Laboratory data

When Fe3C (cementite) is measured, the unit cell is a = 5.089 Å, b = 6.743 Å, c = 4.524 Å.
When Pr2(MoO4)3 (La2(MoO4)3 type) is measured, the unit cell is a = 5.33 Å, c = 11.62 Å.
When Ca14(OH)8(Si8O20)(Si8O20)2(Fe9(OH)14) (tungusite) is measured, the unit cell is a = 9.714 Å, b = 9.721 Å, c = 22.09 Å.
When ZrRh3 (Pm-3m, Cu3Au type) is measured, the unit cell is a = 3.926 Å.
Researchers measured Sr (Fm-3m, fcc, 293 K) and found that its unit cell is a = 6.09 Å.
Researchers measured Na0.7FePO4 (powder, olivine, 295 K) and found that its unit cell is a = 10.284 Å, b = 6.08 Å, c = 4.937 Å.
When Ca2(UO2)3O2(PO4)2(H2O)7 (phurcalite) is measured, the unit cell is a = 17.415 Å, b = 16.035 Å, c = 13.598 Å.
When Zr5Si3 (P63/mcm, Mn5Si3 type) is measured, the unit cell is a = 7.87 Å, c = 5.547 Å.
When Pr2Zr2O7 (Fd-3m, powder, pyrochlore) is measured, the unit cell is a = 10.658 Å.
When YBa2(Cu0.96Co0.04)3O6 (polycrystal, tetragonal 123, nitrogen-annealed, nominal oxygen content 6) is measured, the unit cell is a = 3.867 Å, c = 11.813 Å.
Researchers measured Tl2GeTe5 (orthorhombic) and found that its unit cell is a = 11.657 Å, b = 11.657 Å, c = 14.917 Å.
Researchers measured NiCrO4 (orthorhombic) and found that its unit cell is a = 5.503 Å, b = 8.236 Å, c = 6.125 Å.
When K (Im-3m, bcc) is measured, the unit cell is a = 5.25 Å.
When Ba2Fe14O22 (Y-type hexaferrite) is measured, the unit cell is a = 5.9 Å, c = 43.6 Å.
When Ca2SiO4 (γ, olivine type) is measured, the unit cell is a = 5.09 Å, c = 6.78 Å.
Researchers measured LiCoSbO4 (spinel with superstructure) and found that its unit cell is a = 8.562 Å.
When CuMn14Fe(OH)6(AsO3)5(SiO4)2(AsO4) (R3, dixenite) is measured, the unit cell is a = 8.233 Å, c = 37.499 Å.
Researchers measured MgAl2O4 (calcium ferrite-type) and found that its unit cell is a = 9.95 Å, b = 8.647 Å, c = 2.79 Å.
When K2LiBi(NO2)6 (J2_1 or related) is measured, the unit cell is a = 10.56 Å.
When Mo3B2 (P4/mbm, D5a, tetragonal) is measured, the unit cell is a = 6.002 Å, c = 3.146 Å.
Researchers measured CaTi0.05Sn0.95SiO5 (malayaite, 298 K) and found that its unit cell is a = 7.149 Å, b = 8.906 Å, c = 6.667 Å.
Researchers measured Hf2PbC (211 MAX phase) and found that its unit cell is c = 14.46 Å.
Researchers measured LaFeO3 (orthorhombic) and found that its unit cell is a = 5.556 Å.
When Rb2Ni2(SO4)3 (P213, langbeinite) is measured, the unit cell is a = 9.93 Å.
Researchers measured Rb2GaSb2 (orthorhombic) and found that its unit cell is a = 15.408 Å, b = 10.776 Å, c = 9.302 Å.
Researchers measured (Ni0.855Co0.145)3(Al0.778Ti0.129Nb0.088Hf0.005) (γ′, coherent precipitate in nickel superalloy, before long-term aging) and found that its unit cell is a = 3.594 Å.
Researchers measured DyCo3B2 (P6/mmm, 298 K) and found that its unit cell is a = 5.033 Å.
Researchers measured Pb0.5Fe3(SO4)2(OH)6 (plumbojarosite, trigonal) and found that its unit cell is a = 7.319 Å.
Researchers measured NaBrO3 (gamma-irradiated to 10.01 Mrad) and found that its unit cell is a = 6.709 Å.
Researchers measured Mg0.37Zn0.63O (P63mc, film, wurtzite, strain-relaxed layer on ZnO, approximate, 298 K) and found that its unit cell is a = 3.27 Å, c = 5.18 Å.
When FeVSb (F-43m, half-Heusler) is measured, the unit cell is a = 5.83 Å.
When Nd3Co13B2 (P6/mmm, 298 K) is measured, the unit cell is c = 10.784 Å.